Si (n-type, after annealing, with alloying pits at interface, with Al) was studied experimentally, and its Schottky barrier for electrons equals 0.81 eV.